Measured properties

Measurements on Sm2S3 (I-43d, cubic) yield a density of 5.729 g/cm³.
Measurements on FeSO4 (Cmcm, powder, α, CrVO4 type, X-ray density) yield a density of 3.65 g/cm³.
Measurements on S (orthorhombic) yield a density of 2.085 g/cm³.
Measurements on Sb2S3 (amorphous, yellow-red amorphous powder) yield a density of 4.12 g/cm³.